Reported measurements

K2NaMnF6 (I4/mmm, tetragonal distorted elpasolite) by measurement -> unit cell a = 5.78 Å, c = 8.58 Å
Nb0.2Zr0.8 (β, arc-melted, quenched from above 1600 C) by measurement -> unit cell a = 3.53 Å
MgSnO3 (rhombohedral) by measurement -> unit cell a = 5.23 Å
Nb74Ni6Ti9Zr5Co6 (polycrystal, bcc, Nb-rich phase in two-phase annealed alloy, composition by EDS) by measurement -> unit cell a = 3.31 Å